Laboratory data

[lab-measured] Cs2O (in N2): melting point = 763 K
[lab-measured] Zn (hexagonal): melting point = 692.65 K
[lab-measured] CaSiO3 (liquidus temperature): melting point = 1820 K
[lab-measured] Ag2Se: melting point = 1163 K
[lab-measured] P (white α): melting point = 317.3 K
[lab-measured] Ti (commercially pure): melting point = 1950 K
[lab-measured] CoAs3 (Im-3, skutterudite): melting point = 1230 K
[lab-measured] PuSe: melting point = 2348.2 K
[lab-measured] Xe (solid, triple point, IPTS-68 scale): melting point = 161.39 K
[lab-measured] LiNO2: melting point = 493 K
[lab-measured] PtF4: melting point = 873.15 K
[lab-measured] Ta2Be17: melting point = 2261 K
[lab-measured] Li2CO3: melting point = 993 K
[lab-measured] CdF2: melting point = 1322 K
[lab-measured] Al (99.996% pure): melting point = 932 K
[lab-measured] K4Th(MoO4)4 (incongruent): melting point = 978 K
[lab-measured] ZrC (Fm-3m, B1): melting point = 3690 K
[lab-measured] B(TeOF5)3: melting point = 310 K
[lab-measured] MgSiO3: melting point = 1850 K
[lab-measured] Ca0.5Fe1.5SiO4: melting point = 1403 K
[lab-measured] H2 (solid, normal hydrogen (25% para, 75% ortho), under own vapour pressure): melting point = 13.96 K
[lab-measured] PbSnF4: melting point = 663 K
[lab-measured] MnTiO3 (hexagonal): melting point = 1635 K
[lab-measured] Cr: melting point = 2194 K